It takes 5.6 eV to lift an electron across the band gap of LaAlO₃. PrTi₂Al₂₀ is a metallic conductor, and has no band gap. Al0.4Ga0.6Sb is a semiconductor whose band gap is around 1.16 eV. Al₂Cu is a metal ($E_g$ = 0 eV).